As measured, AgCl (Fm-3m, NaCl structure) is found to have an elastic constant C12 of 36 GPa.
As measured, NaF (Fm-3m, rock-salt) is found to have an elastic constant C12 of 24 GPa.
Y3Ga5O12 (Ia-3d, garnet, 300 K) was studied experimentally, and its elastic constant C12 equals 117 GPa.
Cd0.5Zn0.5Te (zincblende) was studied experimentally, and its elastic constant C12 equals 38 GPa.
As measured, LiTaO3 (constant electric field, 298 K) is found to have an elastic constant C12 of 44 GPa.
As measured, Cd (hexagonal, 298 K) is found to have an elastic constant C12 of 40 GPa.
As measured, RbAl(SO4)2(H2O)12 (298 K) is found to have an elastic constant C12 of 10 GPa.
Ca (Fm-3m, α (Cu type, fcc)) was studied experimentally, and its elastic constant C12 equals 16 GPa.
CaB2Si2O8 (danburite, 298 K) was studied experimentally, and its elastic constant C12 equals 50 GPa.
As measured, Co2SiO4 (300 K) is found to have an elastic constant C12 of 102 GPa.
NaCl (600 K) was studied experimentally, and its elastic constant C12 equals 13 GPa.
As measured, Fe0.940Si0.060 (adiabatic, 298 K) is found to have an elastic constant C12 of 136 GPa.
Al2O3 (300 K) was studied experimentally, and its elastic constant C12 equals 163 GPa.
Ta (adiabatic, 300 K) was studied experimentally, and its elastic constant C12 equals 157 GPa.
As (R-3m, α-As) was studied experimentally, and its elastic constant C12 equals 20 GPa.
As measured, NaAl11O17 (beta alumina) is found to have an elastic constant C12 of 136 GPa.
Zr (P63/mmc, alpha, hcp, adiabatic, 292.85 K) was studied experimentally, and its elastic constant C12 equals 72 GPa.
NaBr (298 K) was studied experimentally, and its elastic constant C12 equals 12 GPa.
As measured, KF (Fm-3m, B1, adiabatic, 298 K) is found to have an elastic constant C12 of 14 GPa.
As measured, V (adiabatic, 298 K) is found to have an elastic constant C12 of 119 GPa.
As measured, RbCl is found to have an elastic constant C12 of 6.3 GPa.
Ag3AsS3 (trigonal, 298 K) was studied experimentally, and its elastic constant C12 equals 32 GPa.
As measured, Ag (Fm-3m, fcc, 298 K) is found to have an elastic constant C12 of 91 GPa.
As measured, Sm3Ga5O12 (Ia-3d, garnet) is found to have an elastic constant C12 of 114 GPa.
Cu (fcc, 298 K) was studied experimentally, and its elastic constant C12 equals 123 GPa.
TlBr0.6I0.4 (298 K) was studied experimentally, and its elastic constant C12 equals 15 GPa.
Cu (298 K) was studied experimentally, and its elastic constant C12 equals 121 GPa.
SiO2 (P42/mnm, stishovite (rutile structure), 298 K) was studied experimentally, and its elastic constant C12 equals 211 GPa.
K (Im-3m, bcc, 298 K) was studied experimentally, and its elastic constant C12 equals 3.1 GPa.
CaMoO4 (293 K) was studied experimentally, and its elastic constant C12 equals 65 GPa.
As measured, K is found to have an elastic constant C12 of 3.2 GPa.
Cu0.9829Ge0.0171 was studied experimentally, and its elastic constant C12 equals 118 GPa.